AgPbSbS3's forbidden gap is around 1.5 eV.

Ag2SrGeS4 exhibits a forbidden gap of 1.73 eV.

It takes about 0.06 eV to lift an electron across the forbidden gap of Ag2Te.

AgMg has no forbidden gap: it is a metal.